Measured properties

When Zr0.9564Sn0.0436 (for Sn, 1273 to 1523 K) is measured, the diffusion prefactor D0 is 0.4 cm²/s. When Fe (γ, for H, 1184 to 1667 K) is measured, the diffusion prefactor D0 is 0.0185 cm²/s. Researchers measured Pd (dilute alpha-phase Pd-H, for H) and found that its diffusion prefactor D0 is 0.0029 cm²/s. Researchers measured Ti (β, for H, 923 to 1273 K) and found that its diffusion prefactor D0 is 0.00195 cm²/s. Researchers measured Fe0.568Cr0.432 (for Fe, 1273 to 1473 K) and found that its diffusion prefactor D0 is 5 cm²/s. Researchers measured Ti (Im-3m, β, above about 1200 C, for Ti) and found that its diffusion prefactor D0 is 1 cm²/s. Researchers measured SiO2 (amorphous, film, PSG source in N2, P below 1e19 cm-3, for P) and found that its diffusion prefactor D0 is 0.186 cm²/s. Researchers measured InAs (for Mg) and found that its diffusion prefactor D0 is 1.98e-06 cm²/s.